BaCrO₄ has a gap of approximately 2.63 eV. CdCr₂Se₄ is a semiconductor whose gap is about 1.3 eV. Going from CrSiTe₃ to CrVO₄, the gap rises from 0.4 eV to 2.6 eV. NiCr₂O₄ has a 1.8 eV gap. Cs₂Cr₃As₃ is a metal (E_g = 0 eV).